formula & method & formation enthalpy [kcal/mol] \\
\hline
MnCO3 (precipitated, 298 K) & experiment & -211 \\
AlCl3(NH3)3 (298 K) & experiment & -283 \\
Li2BeF4 (298 K) & experiment & -544.18 \\
Mn3O4 & experiment & -328 \\